Experimental results

## FeWO4 (P2/c, ferberite, from X-ray cell)
Experimental results
density: 7.55 g/cm³

## SiC (hexagonal or cubic)
Experimental results
density: 3.217 g/cm³